Experimental results

composition, source, Vickers hardness [kgf/mm²]
Zn, measured, 50
"B4C (rhombohedral, load 50-1000 g)", measured, 3700
Ho, measured, 49
"ZrN (fcc, HV0.05)", measured, 1700